Reported measurements

When CrSb (P63/mmc, for Cr, 290 K) is measured, the ordered moment is 2.84 μB.
When Nd2Fe11.96Si2.04B (P42/mnm, 8j1 site, for Fe, 8 K) is measured, the ordered moment is 2.4 μB.
When YBa2Cu3O6.0 (plane Cu2 site, saturation value, crystal and powder, for Cu, in the basal plane) is measured, the ordered moment is 0.61 μB.
When Mn3Rh (for Mn, 77 K) is measured, the ordered moment is 3.6 μB.
When PuPd3 (for Pu) is measured, the ordered moment is 0.8 μB.
Researchers measured YMnO3 (powder, hexagonal, for Mn, 10 K) and found that its ordered moment is 3.3 μB.
Researchers measured CeTiO3 (Pnma, orthorhombic perovskite, below 80 K, FxCy configuration, for Ce) and found that its ordered moment is 1.4 μB.
Researchers measured Fe0.399Ni0.601 (fcc, for Ni) and found that its ordered moment is 0.66 μB.
When NdFeO3 (orthorhombic perovskite, for Fe) is measured, the ordered moment is 4.6 μB.
When ErCu2Ge2 (for Er) is measured, the ordered moment is 8 μB.
When Y(Mn0.4Fe0.6)12 (I4/mmm, 8j site, average over Mn and Fe, for Mn/Fe, 78 K) is measured, the ordered moment is 1.07 μB.
When MnNi (for Mn) is measured, the ordered moment is 4 μB.
When Fe3Si (Fm-3m, Cu2MnAl type, Fe I site, for Fe) is measured, the ordered moment is 1.15 μB.
When CaMnO3 (Pnma, orthorhombic perovskite, for Mn) is measured, the ordered moment is 2.75 μB.
Researchers measured Rb2CrCl4 (I4/mmm, K2NiF4 type, for Cr, 4.3 K) and found that its ordered moment is 3.8 μB.
When HoPd2Sn (for Ho, 1.2 K) is measured, the ordered moment is 4.3 μB.
When Fe3Si (Fm-3m, D03, B site, approximate, for Fe) is measured, the ordered moment is 2.3 μB.
Researchers measured Fe5Sn3 (P63/mmc, B8_2, for Fe, 77 K) and found that its ordered moment is 2.1 μB.
When Fe2.5Cr0.5Al0.5Si0.5 (Fm-3m, powder, DO3, Fe on (A,C) sites, nominal composition, for Fe, 10 K) is measured, the ordered moment is 1.29 μB.
Researchers measured PrB6 (Pm-3m, CaB6 type, antiferromagnetic state, for Pr) and found that its ordered moment is 1.77 μB.
When NpAl3 (Pm-3m, AuCu3 type, for Np) is measured, the ordered moment is 1.2 μB.
When CoO (for Co, 77 K) is measured, the ordered moment is 3.52 μB.
Researchers measured Nd0.55Y0.45MnO3 (b component amplitude of spin density wave, for Mn, along b, 30 K) and found that its ordered moment is 2.7 μB.
Researchers measured Pr2Fe14B (P42/mnm, 8j2 site, for Fe, 77 K) and found that its ordered moment is 2.4 μB.
When MnBi (P63/mmc, NiAs type, measurement temperature not clearly stated, for Mn) is measured, the ordered moment is 4.5 μB.
When PrCo2Si2 (I4/mmm, tetragonal, for Pr, 4.2 K) is measured, the ordered moment is 3.19 μB.
Researchers measured MnCr1.8V0.2S4 (Fd-3m, spinel, A-site average, slight inversion, for Mn, 4.2 K) and found that its ordered moment is 4.25 μB.
When MnCoSi (Pnma, TiNiSi type, for Mn) is measured, the ordered moment is 2.6 μB.
When Mn (α, site III1, noncollinear antiferromagnetic state, Freeman-Watson form factor, for Mn) is measured, the ordered moment is 0.74 μB.
When La0.6Sr0.4FeO2.920 (powder, rhombohedral, air-quenched from 1100 C, for Fe, 298 K) is measured, the ordered moment is 2.72 μB.
Researchers measured TbFeO3 (Pnma, total of two non-collinear modes, for Tb, 1.5 K) and found that its ordered moment is 8.6 μB.
Researchers measured CoF3 (R-3c, for Co, 4.2 K) and found that its ordered moment is 4.4 μB.